Reported measurements

- MnSeO3(H2O)2 (P21/c, monoclinic): density (experimental) 3.13 g/cm³
- Tl2O3 (cubic): density (experimental) 10.19 g/cm³
- CrSi2 (298 K): density (experimental) 4.99 g/cm³
- Pu (ε, in the phase's stability range above 476 C): density (experimental) 16.5 g/cm³
- K2CrO4 (Pnma): density (experimental) 2.732 g/cm³
- Mn12Si8O28(H2O)7 (ectropite): density (experimental) 2.46 g/cm³
- UO2 (uraninite): density (experimental) 10.96 g/cm³
- Ni2P: density (experimental) 7.331 g/cm³
- Cr2(NH3)9(H2O)(OH)Cl5(H2O)3 (C2/c): density (experimental) 1.53 g/cm³
- CoAs2 (P21/c, arsenopyrite, 298 K): density (experimental) 7.49 g/cm³
- ZnAl2O4 (Fd-3m, gahnite (spinel), natural mineral, specific gravity): density (experimental) 4.55 g/cm³
- Fe(OH)2 (given as specific gravity): density (experimental) 3.4 g/cm³
- Ho (hcp): density (experimental) 8.76 g/cm³
- AlB2 (hexagonal): density (experimental) 3.1 g/cm³
- CsI (Na-activated, 298 K): density (experimental) 4.51 g/cm³
- K3Fe(CN)6: density (experimental) 1.86 g/cm³